| compound | refractive index, measured |
|---|---|
| TiO2 (P42/mnm, at 600 nm, rutile, along c) | 2.904 |